According to lab measurements, CoO (cubic, 298 K) has an elastic constant C11 of 260 GPa.
According to lab measurements, LiNbO3 (298 K) has an elastic constant C11 of 202 GPa.
According to lab measurements, Ti0.596Nb0.404 (Im-3m, bcc, annealed 65 h at 1700 C) has an elastic constant C11 of 156.5 GPa.
In the laboratory, BaF2 (Fm-3m, fluorite) shows an elastic constant C11 of 90.1 GPa.
In the laboratory, CaCO3 (at 273 or 293 K) shows an elastic constant C11 of 144 GPa.
According to lab measurements, CoO (295 K) has an elastic constant C11 of 262 GPa.
In the laboratory, KAl2(AlSi3)O10(OH)2 (muscovite) shows an elastic constant C11 of 180 GPa.
In the laboratory, Mo shows an elastic constant C11 of 441.6 GPa.
In the laboratory, ZnS (cubic) shows an elastic constant C11 of 104 GPa.
According to lab measurements, LiNbO3 (constant electric field) has an elastic constant C11 of 196.4 GPa.
In the laboratory, W (cubic, adiabatic, 298 K) shows an elastic constant C11 of 523 GPa.
According to lab measurements, Cd (hexagonal, adiabatic, 298 K) has an elastic constant C11 of 115 GPa.
In the laboratory, Ne (Fm-3m, fcc, 24.3 K) shows an elastic constant C11 of 1.175 GPa.
In the laboratory, KNbO3 (constant electric field, 298 K) shows an elastic constant C11 of 224 GPa.
In the laboratory, Nb shows an elastic constant C11 of 253 GPa.
According to lab measurements, InAs (F-43m, zincblende) has an elastic constant C11 of 83.4 GPa.
In the laboratory, UBe13 (298 K) shows an elastic constant C11 of 265 GPa.
In the laboratory, AgCl (Fm-3m, NaCl type, 298 K) shows an elastic constant C11 of 60.1 GPa.
According to lab measurements, MgAl2O4 (spinel, 298 K) has an elastic constant C11 of 298.57 GPa.
In the laboratory, Co2SiO4 (700 K) shows an elastic constant C11 of 294.5 GPa.
According to lab measurements, V has an elastic constant C11 of 228 GPa.
In the laboratory, CdS (P63mc, hexagonal, 298 K) shows an elastic constant C11 of 85.65 GPa.
According to lab measurements, KF (Fm-3m, B1, adiabatic, 298 K) has an elastic constant C11 of 64.85 GPa.
In the laboratory, RbF (Fm-3m, NaCl type, 300 K) shows an elastic constant C11 of 55.09 GPa.
In the laboratory, Ti (P63/mmc, hcp, 298 K) shows an elastic constant C11 of 153.97 GPa.
According to lab measurements, Mg1.7Fe0.22SiH0.16O4 (Fd-3m, ringwoodite, hydrous, about 1 wt% H2O, 298 K) has an elastic constant C11 of 298 GPa.
According to lab measurements, Be (hexagonal, 75 K) has an elastic constant C11 of 299.4 GPa.
According to lab measurements, SrSO4 (celestine, 293 K) has an elastic constant C11 of 104.4 GPa.
According to lab measurements, Fe (Im-3m, bcc) has an elastic constant C11 of 243.1 GPa.
In the laboratory, Si (cubic) shows an elastic constant C11 of 165.7 GPa.
In the laboratory, PbF2 (cubic, 300 K) shows an elastic constant C11 of 88.8 GPa.
In the laboratory, (Fe0.76Mg0.21Ca0.03)3Al2Si3O12 (garnet) shows an elastic constant C11 of 306.2 GPa.